Laboratory data

By experiment, one obtains for Nb2C (Co2N type, 298 K) a standard entropy of 15.3 cal/(mol K).

By experiment, one obtains for CuSO4(H2O)1 (298 K) a standard entropy of 35.8 cal/(mol K).

Measurements on SrCl2(H2O) (298 K) yield a standard entropy of 41 cal/(mol K).

By experiment, one obtains for Sr3(PO4)2 a standard entropy of 70 cal/(mol K).